Measured properties

Ne (solid, isothermal, 4 K) | lab-measured | bulk modulus 1.097 GPa
Ge (from single-crystal elastic constants, 573 K) | lab-measured | bulk modulus 73.2 GPa
BN (cubic (c-BN)) | lab-measured | bulk modulus 400 GPa
La (polycrystal, 300 K) | lab-measured | bulk modulus 28.4 GPa
SiO2 (amorphous, fused silica, Corning 7957, derived from Young's modulus and Poisson's ratio) | lab-measured | bulk modulus 35.49 GPa
TlI | lab-measured | bulk modulus 17.1 GPa
Al | lab-measured | bulk modulus 81.9 GPa
CsBr (CsCl structure, from single-crystal elastic constants, 298 K) | lab-measured | bulk modulus 15.93 GPa
Ag (adiabatic, 800 K) | lab-measured | bulk modulus 91.5 GPa
MgGa2O4 (Fd-3m, spinel, derived from measured elastic constants) | lab-measured | bulk modulus 192 GPa
MgO (Fm-3m, rock salt, adiabatic, from single-crystal constants, 298 K) | lab-measured | bulk modulus 162.26 GPa
GaAs (adiabatic, 298 K) | lab-measured | bulk modulus 75.3 GPa
Pb (low-temperature limit) | lab-measured | bulk modulus 48.79 GPa
C (Fd-3m, diamond, from the single-crystal stiffnesses) | lab-measured | bulk modulus 443 GPa
LaB6 (Pm-3m, CaB6 type) | lab-measured | bulk modulus 173 GPa
Fe3O4 (Pnma, calcium ferrite type, high-pressure phase, K' equal to 4) | lab-measured | bulk modulus 202 GPa
Cd (polycrystal, 298 K) | lab-measured | bulk modulus 54 GPa
Fe0.941O (wüstite, pressure derivative assumed 4) | lab-measured | bulk modulus 154 GPa
Pr (P63/mmc, dhcp, 300 K) | lab-measured | bulk modulus 28.8 GPa
CaO (Fm-3m, rock salt, isothermal, converted from adiabatic, 273 K) | lab-measured | bulk modulus 106.73 GPa
Fe2SiO4 (Fd-3m, ringwoodite (spinel), anhydrous, from compression, K' fixed at 4.8) | lab-measured | bulk modulus 207 GPa
CaMgSiO4 (monticellite, 298 K) | lab-measured | bulk modulus 113.4 GPa
Cu (isothermal, 160 K) | lab-measured | bulk modulus 138.5 GPa
(NH4)2SnCl6 (from single-crystal elastic constants, 292 K) | lab-measured | bulk modulus 13.6 GPa
Cu (isothermal, 300 K) | lab-measured | bulk modulus 133.2 GPa
MgO (isothermal, consensus of several studies, 300 K) | lab-measured | bulk modulus 160.5 GPa
Co | lab-measured | bulk modulus 199 GPa
Mg3Al2Si3O12 (pyrope, garnet, isothermal, converted from acoustic velocities) | lab-measured | bulk modulus 175 GPa
K (isothermal) | lab-measured | bulk modulus 3.2 GPa
Bi2Sr2CaCu2O8 (adiabatic) | lab-measured | bulk modulus 70 GPa
Ni (Fm-3m, fcc, approximate value) | lab-measured | bulk modulus 180 GPa
BaFe1.6Cr0.4As2 (collapsed tetragonal, high-pressure phase, extrapolated to zero pressure, 298 K) | lab-measured | bulk modulus 134.5 GPa